Reported measurements

In the laboratory, NaAlGeO4 (NaAlSiO4 type, to CaFe2O4 type, 1273 K) shows a transition pressure of 12 GPa.
In the laboratory, KI (Fm-3m, rock-salt, to CsCl structure, approximate) shows a transition pressure of 1.9613 GPa.
In the laboratory, ZrSiSe (P4/nmm, tetragonal, to orthorhombic phase, approximate onset, phases coexist above, 298 K) shows a transition pressure of 13 GPa.
In the laboratory, FeCO3 (rhombohedral phase I, to orthorhombic phase II, onset at high temperature, 1400 K) shows a transition pressure of 50 GPa.
According to lab measurements, BAs (F-43m, zincblende, to amorphous, on uploading) has a transition pressure of 120 GPa.
According to lab measurements, Si (primitive hexagonal, upper stability limit, followed by hexagonal close-packed structure) has a transition pressure of 38 GPa.
According to lab measurements, KI (powder, high-pressure phase, to low-pressure phase, on decompression, hydrostatic) has a transition pressure of 1.7 GPa.
According to lab measurements, GaAs (F-43m, zincblende, to Cmcm, approximate onset on pressure increase, 298 K) has a transition pressure of 17 GPa.
In the laboratory, TbSb (Fm-3m, NaCl type, to tP2-MnHg type, 298 K) shows a transition pressure of 21 GPa.
According to lab measurements, ZnTe (Cmcm, powder, to unidentified new phase, approximate, on compression) has a transition pressure of 85 GPa.
According to lab measurements, CsI (BCC, first shock transition threshold) has a transition pressure of 28 GPa.
According to lab measurements, CoCrFeNi (Fm-3m, fcc, to hcp, onset on compression, sluggish, 298 K) has a transition pressure of 13.5 GPa.
In the laboratory, Gd (to fcc, 300 K) shows a transition pressure of 26 GPa.
According to lab measurements, Si (Fd-3m, cubic diamond, to beta-Sn) has a transition pressure of 11.7 GPa.
In the laboratory, Se (Se-II, to Se-III, starting from trigonal Se) shows a transition pressure of 23 GPa.
In the laboratory, Na (fcc, to cI16) shows a transition pressure of 103 GPa.